Reported measurements

composition, source, resistivity [μΩ cm]
Ni0.724Co0.059Fe0.215Mn0.002 (composition converted from weight percent), measured, 15.16
"U (polycrystal, residual resistivity subtracted, 200 K)", measured, 18.3
Sb (77 K), measured, 8
Ca, measured, 3.4
Au (80 K), measured, 0.481
Ni0.795Fe0.18Mo0.025, measured, 50
"Pb (Fm-3m, fcc, 298 K)", measured, 20.6
"Cu0.7Zn0.3 (70 Cu-30 Zn brass, 298 K)", measured, 6.25
"NbC0.45 (hexagonal, 293 K)", measured, 158
"NbB2 (probably sintered sample, 298 K)", measured, 34
"Ti (P63/mmc, hcp (α), in the basal plane, 700 K)", measured, 109
"PtSi (film, metal on poly-Si reaction, annealed at ≤1000 C)", measured, 28
"TmRh1.3Sn4 (phase II or III, not distinguished, 300 K)", measured, 286
ZrB2 (1273 K), measured, 44
Po (273 K), measured, 43
"SN (polythiazyl, (SN)x, conductivity, 298 K)", measured, 500
Zr (773 K), measured, 115
"Al (fcc, 373 K)", measured, 3.86
"Cd (P63/mmc, in the basal plane, 293 K)", measured, 6.82
LaBi (298 K), measured, 76
Pd (600 K), measured, 21.2
"Be (P63/mmc, polycrystal, hcp α, 99.9% pure, 300 K)", measured, 3.76
V (298 K), measured, 20.1
"TiSi2 (Fddd, film, C54, approximate, formed by 800-900 C anneal)", measured, 15
"Cd (along c, 298 K)", measured, 8.36
Ni (293 K), measured, 7.41
"Mn1.013Sb (P63/mmc, NiAs type, at the Curie temperature, 578 K)", measured, 187
"Mg (polycrystalline average from single-crystal data, 273 K)", measured, 3.94
"Pd0.603Ag0.397 (alloy wire, composition converted from percent taken as weight, 293 K)", measured, 42
Ni, measured, 7
"Re (specimen axis 32 degrees from c-axis, 293 K)", measured, 18.2
"Nb0.705Sn0.295 (vapour-deposited strip, Tc 18.3 K, 77 K)", measured, 39